Experimental results

Cu3AsS4 (enargite, approximate specific gravity of mineral) | experimental | density 4.5 g/cm³
Bi4Ge3O12 (I-43d, eulytite type) | experimental | density 7.1 g/cm³
Ca3Cr2Si3O12 (uvarovite (garnet), specific gravity of mineral) | experimental | density 3.9 g/cm³
Pt (face-centered cubic) | experimental | density 21 g/cm³
SiO2 (moganite) | experimental | density 2.5 g/cm³
Se (α, 298 K) | experimental | density 4.4 g/cm³
SiO2 (quartz, specific gravity of natural mineral) | experimental | density 2.6 g/cm³
Na3LiTi2O2(Si2O6)2(H2O)2 (C2/c, lintisite, calculated from X-ray cell) | experimental | density 2.8 g/cm³
Cu2CoSiSe4 (orthorhombic, calculated from X-ray cell) | experimental | density 5.3 g/cm³
Cu0.656Zn0.344 (Fm-3m, α (fcc)) | experimental | density 8.5 g/cm³
CuCrSnSe4 (cubic, X-ray density from lattice parameter) | experimental | density 6 g/cm³
Al3Ti (I4/mmm, D0_22) | experimental | density 3.4 g/cm³
Cr | experimental | density 7.3 g/cm³
TiO2 (Pbca, brookite, 298 K) | experimental | density 4.1 g/cm³
NbN0.927 (cubic, 48.1 at.% N, 300 K) | experimental | density 8.3 g/cm³
NiAs2 (Pa-3, pyrite, 298 K) | experimental | density 7.2 g/cm³
AlCl3 (288 to 298 K) | experimental | density 2.4 g/cm³
Cd(OH)2 (P-3m1, C6) | experimental | density 4.8 g/cm³
PbCrO4 (P21/c, crocoite, calculated from X-ray cell) | experimental | density 6.1 g/cm³
AuPb2BiTe2S3 (buckhornite, orthorhombic, calculated from X-ray cell) | experimental | density 8.3 g/cm³
Ca3Cr2Si3O12 (Ia-3d, uvarovite, 298 K) | experimental | density 3.9 g/cm³
Cu2ZnSnSe4 (tetragonal) | experimental | density 5.7 g/cm³
K0.001Na0.064Ca0.753Mg0.792Mn0.006Fe0.263Ti0.035Al0.385Si1.731O6 (C2/c, augite, X-ray density from cell) | experimental | density 3.4 g/cm³
CeSF (P4/nmm, tetragonal PbFCl type) | experimental | density 5.7 g/cm³
Ti (initial density of shock-compression sample) | experimental | density 4.5 g/cm³
Ti (rounded value, 298 K) | experimental | density 4.5 g/cm³
B2O (P3, trigonal, diamond-type) | experimental | density 2.5 g/cm³
CrCl3(H2O)6 (bright green isomer, (Cr(H2O)4Cl2)Cl.2H2O, 298 K) | experimental | density 1.8 g/cm³
Nd2Si2O7 (P21/c, powder, type G (pseudo-orthorhombic, P21/n), 293 K) | experimental | density 5 g/cm³
C (Fd-3m, diamond, given as specific gravity) | experimental | density 3.5 g/cm³
Cu3(IO3)6(H2O)2 (bellingerite) | experimental | density 4.9 g/cm³
CsV(SO4)2(H2O)12 | experimental | density 2 g/cm³